Task: give the experimental result for InAs (for Sn, 873 to 1173 K).
Answer: diffusion prefactor D0 1.5e-06 cm²/s

Task: give the experimental result for Si (interstitial diffusion, for Li, 298 to 1623 K).
Answer: diffusion prefactor D0 0.0025 cm²/s